Experimental results

## Rh0.808Mn0.192 (Fm-3m, α (fcc), quenched from 900 °C)
Lab-measured results
unit cell: a = 3.81 Å

## Ca10(PO4)6O (P-6, oxyapatite)
Lab-measured results
unit cell: a = 9.43 Å, c = 6.88 Å

## CsHgCl3 (Pm-3m, cubic perovskite type (E21))
Lab-measured results
unit cell: a = 5.45 Å

## Er3Ge1.5S7 (hexagonal)
Lab-measured results
unit cell: a = 9.61 Å, c = 5.83 Å

## GdNi (orthorhombic)
Lab-measured results
unit cell: a = 3.8 Å, c = 4.2 Å

## Na0.35Bi0.35Sr0.3TiO3 (ceramic, cubic perovskite, 298 K)
Lab-measured results
unit cell: a = 3.9 Å

## Ti0.2Nb0.2Ta0.2Zr0.2Hf0.2C (fcc, nominally equimolar, electrochemically synthesised)
Lab-measured results
unit cell: a = 4.47 Å

## NaNbO3 (powder, S orthorhombic, Pmmn, 2x2x4, 773 K)
Lab-measured results
unit cell: a = 7.86 Å, b = 7.87 Å, c = 15.73 Å

## MoO3 (film, orthorhombic, minor phase (3.69%) in 3 at.% Mo-doped In2O3 film)
Lab-measured results
unit cell: a = 3.94 Å, b = 13.93 Å, c = 3.66 Å

## CrSi2 (C40)
Lab-measured results
unit cell: a = 4.42 Å, c = 6.35 Å

## Na3(BO2)3
Lab-measured results
unit cell: a = 11.94 Å, c = 6.49 Å

## MgO (fcc)
Lab-measured results
unit cell: a = 4.2 Å

## MoO2 (monoclinic, distorted rutile type)
Lab-measured results
unit cell: a = 5.61 Å, b = 4.84 Å, c = 5.53 Å

## OsS2 (Pa-3, pyrite)
Lab-measured results
unit cell: a = 5.61 Å

## FeCl3 (R-3, BiI3 type)
Lab-measured results
unit cell: c = 17.38 Å

## Ni17.0Al13.9Si5.1O48 (phase II, manganostibite type)
Lab-measured results
unit cell: a = 5.66 Å, b = 17.3 Å, c = 8.11 Å

## La (cubic)
Lab-measured results
unit cell: a = 5.3 Å

## BaMnF4 (orthorhombic)
Lab-measured results
unit cell: a = 15.08 Å, b = 4.22 Å, c = 5.99 Å

## K2EuSiSe5 (monoclinic, 171 K)
Lab-measured results
unit cell: a = 11.67 Å, b = 9.84 Å, c = 8.92 Å

## TaS2 (P63/mmc, 2H(a))
Lab-measured results
unit cell: a = 3.31 Å, c = 12.1 Å

## Ga2.81O3.57N0.43 (Fd-3m, cubic spinel-type)
Lab-measured results
unit cell: a = 8.26 Å

## Se (hexagonal, 298 K)
Lab-measured results
unit cell: a = 4.37 Å, c = 4.96 Å

## AlOOH (boehmite (γ))
Lab-measured results
unit cell: a = 3.69 Å, b = 12.2 Å, c = 2.86 Å

## PdBe12 (I4/mmm, ThMn12 type)
Lab-measured results
unit cell: a = 7.27 Å, c = 4.25 Å